Researchers measured AsCl5 (equatorial bond, one of two lengths, for As-Cl) and found that its bond length is 2.119 Å.
When Np (Im-3m, γ, for Np-Np, 873 K) is measured, the bond length is 3.05 Å.
When Dy2(SO4)3(H2O)8 (to O(4), longest of eight Dy-O, for Dy-O) is measured, the bond length is 2.48 Å.
Researchers measured PbMo6S8 (shorter intracluster distance, for Mo-Mo) and found that its bond length is 2.679 Å.
When Na4Zr2(SiO4)3 (R-3c, octahedral Na(1) site, for Na-O) is measured, the bond length is 2.489 Å.
Researchers measured Sb2S2O (P-1, kermesite, shortest of several Sb-S distances, for Sb-S) and found that its bond length is 2.35 Å.
Researchers measured (NH4)2(Co(H2O)6)3(HPO3)4 (average over CoO6 octahedra, for Co-O) and found that its bond length is 2.093 Å.
When Ti4S5 (P63/mmc, powder, shortest, partially occupied Ti site, for Ti-S) is measured, the bond length is 2.37 Å.
When Xe2Sb4F21 (within the Xe2+ cation, for Xe-Xe) is measured, the bond length is 3.087 Å.
Researchers measured Mn (α, cubic, for Mn-Mn, 293 K) and found that its bond length is 2.24 Å.
When In2O3 (Ia-3, Tl2O3 type, for In-O) is measured, the bond length is 2.15 Å.
When CoSb3 (Im-3, skutterudite, longer side of pnicogen rectangle, for Sb-Sb) is measured, the bond length is 2.982 Å.